Reported measurements

Task: give the experimental result for Na (Debye fit where cv is half the Dulong-Petit value, calorimetric).
Answer: Debye temperature 150 K

Q: What Debye temperature has been measured for KBr (elastic)?
A: 172.8 K.

Task: give the experimental result for S (α, 298 K).
Answer: Debye temperature 527 K

Q: What Debye temperature has been measured for Si (defined with number density of atoms)?
A: 645 K.

Q: What Debye temperature has been measured for Sr (Fm-3m, fcc, low-temperature value)?
A: 147 K.

Task: give the experimental result for NaBr (Fm-3m, NaCl type, diffraction, 298 K).
Answer: Debye temperature 202 K

Q: What Debye temperature has been measured for La1.85Ba0.15CuO4 (calorimetric)?
A: 370 K.

Task: give the experimental result for Ba8Cu5Si6Ge35 (type-I clathrate, diffraction).
Answer: Debye temperature 270 K

Q: What Debye temperature has been measured for GaP (zincblende, 300 K)?
A: 460 K.

Task: give the experimental result for KI (approximate high-temperature limit, calorimetric).
Answer: Debye temperature 163 K

Task: give the experimental result for Cs (low temperature limit).
Answer: Debye temperature 38 K

Q: What Debye temperature has been measured for NaCl (fitted to room-temperature data, calorimetric, 298 K)?
A: 281 K.

Q: What Debye temperature has been measured for CsI (Pm-3m, CsCl structure, near 0 K, elastic, 0 K)?
A: 126.2 K.

Task: give the experimental result for Cr (Debye fit where heat capacity is half the Dulong-Petit value, calorimetric).
Answer: Debye temperature 460 K

Q: What Debye temperature has been measured for Ir (Grüneisen-Bloch, from a third of the characteristic temperature up to it, resistivity)?
A: 305 K.

Q: What Debye temperature has been measured for Fe (Debye fit near T/theta = 0.3, calorimetric)?
A: 460 K.